Reported measurements

As measured, B (298 K) is found to have a hole mobility of 0.001 m²/(V s).
As measured, Bi2Se3 (R-3m, rhombohedral, approximate value, 300 K) is found to have a hole mobility of 0.018 m²/(V s).
As measured, InAs (pure, 300 K) is found to have a hole mobility of 0.046 m²/(V s).
Sn (gray tin, diamond cubic, 298 K) was studied experimentally, and its hole mobility equals 0.1 m²/(V s).
As measured, Si (p-type, low magnetic field, Hall, 77 K) is found to have a hole mobility of 0.95 m²/(V s).
As measured, PbS (galena, intrinsic, approximate, 300 K) is found to have a hole mobility of 0.07 m²/(V s).
As measured, InSb (nearly intrinsic, 300 K) is found to have a hole mobility of 0.075 m²/(V s).
As measured, InP (intrinsic, drift, 300 K) is found to have a hole mobility of 0.015 m²/(V s).
As measured, Ge (intrinsic, 293 K) is found to have a hole mobility of 0.23 m²/(V s).
As measured, InP (low field, 298 K) is found to have a hole mobility of 0.02 m²/(V s).
As measured, GaAs (approximate, 298 K) is found to have a hole mobility of 0.045 m²/(V s).
CdS (300 K) was studied experimentally, and its hole mobility equals 0.0018 m²/(V s).
As measured, GeTe (rhombohedral, distorted NaCl, approximate value, 300 K) is found to have a hole mobility of 0.013 m²/(V s).
PbSe (film, 3e+17 carriers per cm³, p-type, epitaxial on BaF2, approximate value, Hall, 77 K) was studied experimentally, and its hole mobility equals 3 m²/(V s).
As measured, PbS (Fm-3m, NaCl type, approximate value, 300 K) is found to have a hole mobility of 0.1 m²/(V s).
Si (pure, 300 K) was studied experimentally, and its hole mobility equals 0.045 m²/(V s).
Sn (intrinsic, semiconducting tin, 293 K) was studied experimentally, and its hole mobility equals 0.1 m²/(V s).
As measured, PbTe (Fm-3m, NaCl type, approximate value, 300 K) is found to have a hole mobility of 0.075 m²/(V s).
As measured, Ge (intrinsic, 300 K) is found to have a hole mobility of 0.17 m²/(V s).
Si (Fd-3m, diamond, intrinsic, drift, 300 K) was studied experimentally, and its hole mobility equals 0.048 m²/(V s).
As measured, GaAs (intrinsic, 300 K) is found to have a hole mobility of 0.032 m²/(V s).
CdS (P63mc, wurtzite, highest reported value, Hall, 300 K) was studied experimentally, and its hole mobility equals 0.002 m²/(V s).
As measured, Si (300 K) is found to have a hole mobility of 0.038 m²/(V s).
Hg0.85Mn0.15Te (77 K) was studied experimentally, and its hole mobility equals 0.05 m²/(V s).